Reported measurements

[measured] CsNiBr3 (from Curie-Weiss law, for Ni): effective paramagnetic moment = 3.42 μB
[measured] Cu0.987Mn0.013 (annealed, fit between T0 and 2T0, enhanced by superparamagnetic clustering, for Mn): effective paramagnetic moment = 5.5 μB
[measured] V2O3 (fit above TN and below 400 K, with constant term, for V, in the basal plane): effective paramagnetic moment = 2.352 μB
[measured] Fe0.02TaSe2 (4Hb, for Fe, in the basal plane): effective paramagnetic moment = 0.4 μB
[measured] Sm2O3 (body-centered cubic, for Sm): effective paramagnetic moment = 1.5 μB
[measured] NaRb2MnF6 (I4/mmm, powder, for Mn, 293 K): effective paramagnetic moment = 4.98 μB
[measured] Sc2MnIr5B2 (for Mn, 350 K): effective paramagnetic moment = 3.76 μB
[measured] Ce (powder, from chi*T at this temperature, for Ce, 195 K): effective paramagnetic moment = 2.23 μB
[measured] NaCa2Mn2V3O12 (Ia-3d, garnet, Curie-Weiss fit, 55 to 150 K, for Mn): effective paramagnetic moment = 5.93 μB
[measured] GdNi2B2C (for Gd, along a): effective paramagnetic moment = 8.33 μB
[measured] Ni (paramagnetic state above Tc, for Ni): effective paramagnetic moment = 1.62 μB
[measured] Pb0.9894Gd0.0106Te (Gd content set from room-temperature susceptibility assuming spin 7/2, for Gd): effective paramagnetic moment = 8.03 μB